Values from experiment

composition & method & elastic constant C44 [GPa] \\
\hline
CaB2Si2O8 (danburite, 298 K) & experiment & 64 \\
LiNbO3 & experiment & 59.5 \\
Fe2SiO4 (fayalite, average of four dynamical data sets, 298 K) & experiment & 32.3 \\
CsBr (300 K) & experiment & 7.56 \\
Al (80 K) & experiment & 31.28 \\
HgTe (F-43m, zincblende, 300 K) & experiment & 20.5 \\
Mg1.826Fe0.162SiO4 (olivine, 298 K) & experiment & 63.9 \\
Cu (77 K) & experiment & 81.78 \\
MgAl2O4 (spinel) & experiment & 153 \\
TiO2 (tetragonal, 298 K) & experiment & 124 \\
TiB2 (P6/mmm, hexagonal) & experiment & 267 \\
Pd (cubic, 300 K) & experiment & 71.73 \\
Al2O3 (R-3c, alpha, 298 K) & experiment & 147.5 \\
MgO (Fm-3m, rock salt, 293 K) & experiment & 155.7 \\
NaF (Fm-3m, villiaumite, 298 K) & experiment & 28 \\
Fe0.95O (wustite) & experiment & 46.1 \\
Fe (bcc) & experiment & 116 \\
Sm3Ga5O12 (Ia-3d, garnet, 293 K) & experiment & 86.04 \\
GaSb (adiabatic, 298 K) & experiment & 43.3 \\
CaF2 (220 K) & experiment & 34.49 \\
Al2O3 (trigonal, adiabatic, 298 K) & experiment & 147 \\
NaBrO3 (298 K) & experiment & 15.1 \\
GaP & experiment & 71.2 \\
Ag3AsS3 (R3c, proustite, 298 K) & experiment & 9.97 \\